Values from experiment

By experiment, one obtains for NH4CaP3O9 (P21/n setting) a monoclinic angle β of 90.11 °.
By experiment, one obtains for Cu8.12Fe0.29Bi11.54S22 (hodrushite, A2/m setting) a monoclinic angle β of 92.15 °.
Measurements on Sn2P2S6 (phase II (monoclinic, ferroelectric), Pc setting, 298 K) yield a monoclinic angle β of 124.11 °.
By experiment, one obtains for Ca2Mg5Si8O22(OH)2 (tremolite, 298 K) a monoclinic angle β of 104.7 °.